Experimental results

In the laboratory, BaTe (at 535 nm) shows a refractive index of 2.52.

According to lab measurements, CaF2 (Eu-doped scintillator) has a refractive index of 1.44.

In the laboratory, CdSe (at 1000 nm, in the basal plane) shows a refractive index of 2.55.

In the laboratory, Zn4(Si2O7)(OH)2(H2O) (at 589 nm, hemimorphite, single value) shows a refractive index of 1.62.

In the laboratory, SrF2(HF) (at 589 nm, least principal value) shows a refractive index of 1.418.

In the laboratory, ZnSiF6(H2O)6 (at 589 nm, hexagonal, along c) shows a refractive index of 1.3956.

According to lab measurements, ZnS (at 600 nm, hexagonal, 6mm, in the basal plane) has a refractive index of 2.363.

According to lab measurements, CuGaSe2 (at 2000 nm, along c) has a refractive index of 2.751.

In the laboratory, PbNb4O11 (at 1064.2 nm, middle principal value) shows a refractive index of 2.301.

In the laboratory, K2Mg(SO4)2(H2O)4 (C2/m, at 589 nm, leonite, least principal value) shows a refractive index of 1.479.

In the laboratory, TiO2 (film, e-beam evaporated from Ti3O5, 1.00 nm/s, substrate 300 C) shows a refractive index of 2.26.

According to lab measurements, HfO2 (film, visible, wavelength not stated; laser-assisted deposition) has a refractive index of 2.2.

According to lab measurements, Mg3Si4O10(OH)2 (at 589 nm, talc, greatest principal value) has a refractive index of 1.595.

According to lab measurements, ZrSiO4 (average index) has a refractive index of 1.94.

According to lab measurements, CaSO4(H2O)2 (at 589 nm, gypsum, single value) has a refractive index of 1.52.

In the laboratory, Ca5(PO4)2SiO4 (at 589 nm, greatest principal value) shows a refractive index of 1.64.